When Mg is measured, the vacancy formation energy is 85.8 kJ/mol. Researchers measured TiO2 (powder, doubly ionized vacancy, oxygen released as O2 gas, electrons to conduction band, for O) and found that its vacancy formation energy is 443 kJ/mol. When W (Im-3m, bcc) is measured, the vacancy formation energy is 386 kJ/mol. Researchers measured Au and found that its vacancy formation energy is 95 kJ/mol.